Reported measurements

## CsMnF4 (powder)
Lab-measured results
Curie temperature: 18.9 K

## MnFe2O4 (spinel, ferrimagnetic ordering temperature)
Lab-measured results
Curie temperature: 573 K

## Sm0.85Sr0.15MnO3
Lab-measured results
Curie temperature: 80 K

## Fe2Zr
Lab-measured results
Curie temperature: 600 K

## (Cr0.925Mn0.075)2GeC (polycrystal)
Lab-measured results
Curie temperature: 115 K

## Fe0.4Co0.6Ti
Lab-measured results
Curie temperature: 16.5 K

## Ni0.85P0.15 (amorphous, electrodeposited, about 400 um thick)
Lab-measured results
Curie temperature: 190 K

## Nd2Mo2O7 (pyrochlore, ordering of Mo moments)
Lab-measured results
Curie temperature: 93 K

## Co2MnSn (L21)
Lab-measured results
Curie temperature: 829 K

## Na5Cr3F14 (powder, α)
Lab-measured results
Curie temperature: 18 K

## Fe86Mn4Zr10 (amorphous)
Lab-measured results
Curie temperature: 228 K

## DyFe4B4 (R1+eFe4B4 tetragonal (eta phase), approximate formula, slight rare-earth excess)
Lab-measured results
Curie temperature: 11.5 K

## CeS1.46 (I-43d, Th3P4 type)
Lab-measured results
Curie temperature: 3.2 K

## Nd2Mo2O7 (Fd-3m, powder, pyrochlore, ferrimagnetic order; second transition at lower temperature)
Lab-measured results
Curie temperature: 93 K

## Mn2Sn
Lab-measured results
Curie temperature: 263 K

## MnAs (P63/mmc, α, NiAs type, bulk, at structural transition to paramagnetic orthorhombic β phase)
Lab-measured results
Curie temperature: 318 K

## NdRu2Ge2 (antiferromagnetic above, up to 21 K)
Lab-measured results
Curie temperature: 7 K

## EuFe4P12 (Im-3, filled skutterudite)
Lab-measured results
Curie temperature: 100 K

## FeOOH (feroxyhyte (δ))
Lab-measured results
Curie temperature: 455 K

## NiFe1.5Rh0.5O4
Lab-measured results
Curie temperature: 720 K

## Pd2MnSb
Lab-measured results
Curie temperature: 247 K

## Nd(Co0.89Fe0.11)9Si2 (I41/amd, polycrystal, BaCd11-derived tetragonal)
Lab-measured results
Curie temperature: 521 K

## DyCo3FeB
Lab-measured results
Curie temperature: 650 K

## Mn1.00Fe0.86Co0.09P0.51Si0.45B0.04 (on heating, in 1 T, first-order transition)
Lab-measured results
Curie temperature: 304 K

## Ni50Mn33.8In16.2 (Fm-3m, L2_1, approximate, at 500 Oe)
Lab-measured results
Curie temperature: 320 K

## GdRh4B4 (possibly noncollinear (canted) magnetic structure)
Lab-measured results
Curie temperature: 5.8 K

## FeGe (P213, B20, first-order transition to helical spin order)
Lab-measured results
Curie temperature: 278 K

## SrFe12O19 (P63/mmc, magnetoplumbite)
Lab-measured results
Curie temperature: 745 K

## La0.99Bi0.01MnO3
Lab-measured results
Curie temperature: 234 K

## Tm (P63/mmc, hcp, to structure of 4 layers up, 3 down)
Lab-measured results
Curie temperature: 32 K

## Pd0.97Gd0.03
Lab-measured results
Curie temperature: 2 K

## EuS0.5Se0.5
Lab-measured results
Curie temperature: 9.63 K